Laboratory data

Researchers measured Fe0.33TiS2 (against Fe metal, for Fe, 78 K) and found that its isomer shift is 0.9 mm/s.
When SnCl4 (relative to SnO2, for Sn) is measured, the isomer shift is 0.78 mm/s.
When Fe (α, relative to α-Fe at room temperature, for Fe, 4.2 K) is measured, the isomer shift is 0.1 mm/s.
Researchers measured Y1.5Gd1.5Al0.6Cr0.6Fe3.8O12 (Ia-3d, powder, garnet, against α-Fe at room temperature; octahedral (a) site, for Fe, 298 K) and found that its isomer shift is 0.37 mm/s.